Reported measurements

Task: give the experimental result for Mn0.78Pd0.22 (γ (fcc-type disordered alloy)).
Answer: magnetic order antiferromagnetic

Q: What magnetic order has been measured for FeF2 (P42/mnm, rutile, along c)?
A: antiferromagnetic.

Task: give the experimental result for Ni2SiO4 (Pnma, olivine).
Answer: magnetic order antiferromagnetic

Task: give the experimental result for YBa2Cu3O6 (tetragonal, Cu moments in CuO2 planes, oxygen content about 6).
Answer: magnetic order antiferromagnetic

Task: give the experimental result for LaMnO3 (bulk form).
Answer: magnetic order antiferromagnetic

Q: What magnetic order has been measured for MnPd2 (powder)?
A: antiferromagnetic.

Task: give the experimental result for NaOsO3 (orthorhombic, insulating phase, 298 K).
Answer: magnetic order antiferromagnetic

Task: give the experimental result for Co3N (ε-Fe3N type).
Answer: magnetic order ferromagnetic

Q: What magnetic order has been measured for Pb(Fe0.6667W0.3333)O3 (B site partially ordered)?
A: ferrimagnetic.

Task: give the experimental result for Tb0.1Y0.9.
Answer: magnetic order antiferromagnetic

Task: give the experimental result for Fe3Al (ordered).
Answer: magnetic order ferromagnetic

Q: What magnetic order has been measured for Sm2Mo2O7 (Fd-3m, pyrochlore, nominal, oxygen content 7-x)?
A: ferromagnetic.

Q: What magnetic order has been measured for RbFeCl3 (ferromagnetic chains, 120 degree structure below 1.95 K)?
A: antiferromagnetic.

Q: What magnetic order has been measured for NpMn2 (polycrystal, Laves phase)?
A: ferromagnetic.

Task: give the experimental result for Ni2MnGa (14M martensite).
Answer: magnetic order ferromagnetic

Q: What magnetic order has been measured for CeB6 (Pm-3m, CaB6 type, low-temperature, low-field phase III)?
A: antiferromagnetic.

Task: give the experimental result for PbFe12O19 (P63/mmc, magnetoplumbite, along c, 298 K).
Answer: magnetic order ferrimagnetic

Task: give the experimental result for Fe (Fm-3m, γ (fcc), stabilised by Cu).
Answer: magnetic order antiferromagnetic

Q: What magnetic order has been measured for Bi0.15Ca0.85MnO3 (77 K)?
A: antiferromagnetic.

Task: give the experimental result for LaVO3 (perovskite).
Answer: magnetic order antiferromagnetic

Q: What magnetic order has been measured for MnAu (β)?
A: antiferromagnetic.

Task: give the experimental result for ErAl2 (polycrystal, Laves phase).
Answer: magnetic order ferromagnetic

Q: What magnetic order has been measured for FePd (P4/mmm, L1_0, chemically ordered)?
A: ferromagnetic.

Task: give the experimental result for Pr2CuO4.
Answer: magnetic order antiferromagnetic

Task: give the experimental result for Fe48.6Ni51.4 (fcc).
Answer: magnetic order ferromagnetic

Task: give the experimental result for CrSBr (A-type, ferromagnetic layers coupled antiferromagnetically).
Answer: magnetic order antiferromagnetic

Task: give the experimental result for Ni0.8Zn0.2Fe2O4 (Fd-3m, spinel).
Answer: magnetic order ferrimagnetic

Task: give the experimental result for Fe0.88S.
Answer: magnetic order ferrimagnetic

Task: give the experimental result for Ni3Pt (Pm-3m, Cu3Au type, ordered state).
Answer: magnetic order ferromagnetic

Task: give the experimental result for TmS (Fm-3m, NaCl type).
Answer: magnetic order antiferromagnetic

Task: give the experimental result for MnPSe3 (R-3, Neel-type).
Answer: magnetic order antiferromagnetic

Task: give the experimental result for MnO (ferromagnetic (111) planes, alternating NSNS).
Answer: magnetic order antiferromagnetic